Experimental results

When Mn1.98Cr0.02O3 (upper of two transitions) is measured, the Néel temperature is 80 K.

When Eu is measured, the Néel temperature is 87 K.

Researchers measured Co0.995Cr0.0033O (powder, rock-salt, cation-deficient solid solution) and found that its Néel temperature is 291 K.

When HoRhIn5 is measured, the Néel temperature is 15.8 K.

When CaMn3V4O12 is measured, the Néel temperature is 54 K.

Researchers measured Er0.9Tb0.1 (basal plane component orders (helix); c-axis component orders at 72 K) and found that its Néel temperature is 97 K.

When CaFe2O4 is measured, the Néel temperature is 180 K.

Researchers measured CaV2O4 (Pnma, CaFe2O4 type, sample dependent, probably from Ca deficiency) and found that its Néel temperature is 78 K.

When GdBa2Cu3O7 (ordering of Gd moments, oxygen content near 7, approximate) is measured, the Néel temperature is 2.2 K.

When MnSi (P213, B20, onset of long-wavelength helical order) is measured, the Néel temperature is 30 K.

When UAs (Fm-3m, NaCl type, first-order transition) is measured, the Néel temperature is 124 K.

When CrSe1.07 is measured, the Néel temperature is 232 K.

When Yb2O3 is measured, the Néel temperature is 2.25 K.

When TlCr3S5 (powder) is measured, the Néel temperature is 45 K.

Researchers measured NiS (P63/mmc, NiAs type (B8_1), quenched metastable phase, first-order transition on cooling) and found that its Néel temperature is 260 K.

Researchers measured AuMn and found that its Néel temperature is 513 K.